{"formula": "La0.7Ca0.3Mn0.99Cu0.01O3", "source": "lab-measured", "Curie temperature [K]": 248}
{"formula": "Tb", "source": "lab-measured", "Curie temperature [K]": 222}
{"formula": "Fe3N", "source": "lab-measured", "Curie temperature [K]": 567}
{"formula": "CeS1.46 (I-43d, Th3P4 type)", "source": "lab-measured", "Curie temperature [K]": 3.2}
{"formula": "Pt0.571Ni0.429", "source": "lab-measured", "Curie temperature [K]": 23}
{"formula": "Fe71.1Ni7.9P13B8 (amorphous)", "source": "lab-measured", "Curie temperature [K]": 639}
{"formula": "Co0.4Zn0.6Fe2O4 (Fd-3m, spinel, ferrimagnetic ordering, printed as Néel temperature)", "source": "lab-measured", "Curie temperature [K]": 322}
{"formula": "La0.425Pr0.425Ag0.15MnO3 (orthorhombic)", "source": "lab-measured", "Curie temperature [K]": 138}
{"formula": "Y3Co13B2", "source": "lab-measured", "Curie temperature [K]": 636}
{"formula": "DyAl2", "source": "lab-measured", "Curie temperature [K]": 58}
{"formula": "Fe3Al", "source": "lab-measured", "Curie temperature [K]": 773}
{"formula": "VI3 (R-3)", "source": "lab-measured", "Curie temperature [K]": 46}
{"formula": "LaFe11.4Si1.6 (NaZn13 type)", "source": "lab-measured", "Curie temperature [K]": 209}
{"formula": "EuO (Fm-3m, film, rock-salt, 50 nm film on SrO-buffered SrTiO3)", "source": "lab-measured", "Curie temperature [K]": 71}
{"formula": "EuCu2P2 (I4/mmm, ThCr2Si2 type, about 13% Cu-deficient sample)", "source": "lab-measured", "Curie temperature [K]": 51}
{"formula": "Pr2Fe14B (tetragonal)", "source": "lab-measured", "Curie temperature [K]": 569}
{"formula": "CuCr2O4 (tetragonally distorted spinel (hausmannite type))", "source": "lab-measured", "Curie temperature [K]": 135}
{"formula": "EuO (zero applied field)", "source": "lab-measured", "Curie temperature [K]": 69}
{"formula": "DyTiO3 (ferrimagnetic, non-collinear)", "source": "lab-measured", "Curie temperature [K]": 64}
{"formula": "Ni54.37Mn21.24Ga24.39 (powder, on cooling, stress-relief annealed in argon)", "source": "lab-measured", "Curie temperature [K]": 339}
{"formula": "MnFeP0.45As0.55 (first-order transition, on heating)", "source": "lab-measured", "Curie temperature [K]": 307}
{"formula": "Cu2OSeO3", "source": "lab-measured", "Curie temperature [K]": 58}
{"formula": "La(Fe0.88Si0.12)13H1.63 (powder, first-order transition, zero field, epoxy-bonded powder, H content inferred from transition temperature)", "source": "lab-measured", "Curie temperature [K]": 332}
{"formula": "MnPt3 (Pm-3m, Cu3Au (L1_2) type, stoichiometric)", "source": "lab-measured", "Curie temperature [K]": 370}